Values from experiment

TiO2 | lab-measured | density 4.1 g/cm³
Li3AlP2 (Ibca, orthorhombic CaF2 superstructure) | lab-measured | density 1.9 g/cm³
Gd (β, cubic, β phase) | lab-measured | density 7.8 g/cm³
K2OsO2Cl4 | lab-measured | density 3.42 g/cm³
Ca(OH)2 (portlandite) | lab-measured | density 2.24 g/cm³
V (Im-3m, bcc, 293 K) | lab-measured | density 6.16 g/cm³
SnBr2 | lab-measured | density 4.92 g/cm³
C (P63/mmc, graphite-2H) | lab-measured | density 2.245 g/cm³
H2O (P63/mmc, ice Ih, at melting point) | lab-measured | density 0.917 g/cm³
Zn (printed as specific gravity) | lab-measured | density 7.19 g/cm³
Cu0.53Ni0.47 (293 K) | lab-measured | density 8.8 g/cm³
Zn2(OH)AsO4(H2O) (P21/c, legrandite, calculated from X-ray cell) | lab-measured | density 4.015 g/cm³